{"formula": "Si (film, 1e+16 carriers per cm³, n-type, 1.0 um (100) film on (100) spinel, Hall)", "source": "lab-measured", "electron mobility [cm²/(V s)]": 300}
{"formula": "ZnS (purest material available, drift, 300 K)", "source": "lab-measured", "electron mobility [cm²/(V s)]": 165}
{"formula": "SiC (P63mc, film, 4.8e+17 carriers per cm³, 6H, n-type, N-doped epilayer, Hall)", "source": "lab-measured", "electron mobility [cm²/(V s)]": 215}
{"formula": "InSb (low-field)", "source": "lab-measured", "electron mobility [cm²/(V s)]": 77000}
{"formula": "Bi2Te3 (298 K)", "source": "lab-measured", "electron mobility [cm²/(V s)]": 1200}
{"formula": "In2O3 (film, 7e+20 carriers per cm³, Sn-doped (ITO), sputtered, Hall)", "source": "lab-measured", "electron mobility [cm²/(V s)]": 24}
{"formula": "Si (amorphous, hydrogenated, a-Si:H)", "source": "lab-measured", "electron mobility [cm²/(V s)]": 1}
{"formula": "Xe (solid, zero-field limit, drift, 161 K)", "source": "lab-measured", "electron mobility [cm²/(V s)]": 4500}
{"formula": "CdS (P63mc, wurtzite, 77 K)", "source": "lab-measured", "electron mobility [cm²/(V s)]": 5000}
{"formula": "ZnS (purest available material, drift, 300 K)", "source": "lab-measured", "electron mobility [cm²/(V s)]": 180}
{"formula": "C (film, graphene, n-type, sublimation grown on Si-face 4H-SiC, sheet density 4.5e12 cm-2, in the basal plane, Hall, 298 K)", "source": "lab-measured", "electron mobility [cm²/(V s)]": 256}
{"formula": "Si (very pure, lightly doped, 298 K)", "source": "lab-measured", "electron mobility [cm²/(V s)]": 1500}
{"formula": "Si (low field, lightly doped, approximate, 298 K)", "source": "lab-measured", "electron mobility [cm²/(V s)]": 1450}
{"formula": "AlP (77 K)", "source": "lab-measured", "electron mobility [cm²/(V s)]": 30}
{"formula": "VO2 (M1, donor-doped or V-excess, approximate value)", "source": "lab-measured", "electron mobility [cm²/(V s)]": 0.5}
{"formula": "CdS (film, evaporated film, Hall)", "source": "lab-measured", "electron mobility [cm²/(V s)]": 2}
{"formula": "CdS0.41Te0.59 (film, n-type, co-sputtered, Hall)", "source": "lab-measured", "electron mobility [cm²/(V s)]": 25}
{"formula": "Si (4e+20 carriers per cm³, n-type, heavily doped)", "source": "lab-measured", "electron mobility [cm²/(V s)]": 30}
{"formula": "Si (1e+16 carriers per cm³, n-type, low field)", "source": "lab-measured", "electron mobility [cm²/(V s)]": 1250}
{"formula": "GaN (film, 3.3e+16 carriers per cm³, n-type epilayer, Hall)", "source": "lab-measured", "electron mobility [cm²/(V s)]": 836}
{"formula": "Al0.22Ga0.78N (film, 1e+16 carriers per cm³, approximate value, unintentionally doped n-type, Hall)", "source": "lab-measured", "electron mobility [cm²/(V s)]": 100}
{"formula": "GaAs (F-43m, zincblende, 77 K)", "source": "lab-measured", "electron mobility [cm²/(V s)]": 244000}
{"formula": "C (diamond, low field)", "source": "lab-measured", "electron mobility [cm²/(V s)]": 2200}
{"formula": "Si (298 K)", "source": "lab-measured", "electron mobility [cm²/(V s)]": 1800}
{"formula": "InP (approximate, n-type with lowest carrier concentration, 77 K)", "source": "lab-measured", "electron mobility [cm²/(V s)]": 300000}
{"formula": "ZnO (film, 6e+20 carriers per cm³, Al-doped (2% Al2O3 target), 200 nm, DC sputtered at room temperature, Hall)", "source": "lab-measured", "electron mobility [cm²/(V s)]": 12}
{"formula": "ZnO (film, 1e+17 carriers per cm³, n-type, c-axis-oriented epitaxial film on sapphire, in the basal plane, Hall, 300 K)", "source": "lab-measured", "electron mobility [cm²/(V s)]": 16}
{"formula": "PbTe (film, n-type epitaxial film, 1.8 um thick, 1e17-1e18 carriers per cm3, 298 K)", "source": "lab-measured", "electron mobility [cm²/(V s)]": 2000}
{"formula": "InAs (film, approximate, MBE film on GaAs(100) with low-temperature InAs buffer, 298 K)", "source": "lab-measured", "electron mobility [cm²/(V s)]": 7000}
{"formula": "Pb0.89Sn0.11Te0.89Se0.11 (n-type, Sb-doped, about 4E19 cm-3 electrons, Hall, 298 K)", "source": "lab-measured", "electron mobility [cm²/(V s)]": 251}
{"formula": "GaAs (6.1e+15 carriers per cm³, n-type, undoped, Bridgman-grown, Hall, 77 K)", "source": "lab-measured", "electron mobility [cm²/(V s)]": 10700}
{"formula": "ZnO (film, 6e+17 carriers per cm³, wurtzite, n-type, hydrothermal epitaxial film on mica, oxygen-grown seeds, Hall, 298 K)", "source": "lab-measured", "electron mobility [cm²/(V s)]": 12}